Reported measurements

Pt5Al3 by measurement -> density 15.342 g/cm³
HgIn2Te4 (structure assignment uncertain) by measurement -> density 6.3 g/cm³
Li3Na3(AlF6)2 by measurement -> density 2.774 g/cm³
MgAl2(PO4)2(OH)2 (lazulite, Mg end member) by measurement -> density 3.08 g/cm³